Task: give the experimental result for Mn2GeS4 (orthorhombic, incongruent).
Answer: melting point 1145 °C

Q: What melting point has been measured for SrCl2?
A: 874 °C.

Task: give the experimental result for K2Si4O9 (congruent).
Answer: melting point 765 °C

Q: What melting point has been measured for TiC (Fm-3m, halite)?
A: 3065 °C.

Task: give the experimental result for Li4SiO4 (orthorhombic).
Answer: melting point 1256 °C

Q: What melting point has been measured for RbPbBi3Se6 (hexagonal)?
A: 695 °C.

Q: What melting point has been measured for CsNa2 (incongruent)?
A: -8 °C.

Task: give the experimental result for HfBe13.
Answer: melting point 1595 °C

Q: What melting point has been measured for MnF2 (tetragonal)?
A: 900 °C.

Task: give the experimental result for Si2Te3 (hexagonal).
Answer: melting point 892 °C

Task: give the experimental result for Mo (approximate).
Answer: melting point 2625 °C

Task: give the experimental result for FeCl3(H2O)2.
Answer: melting point 73.5 °C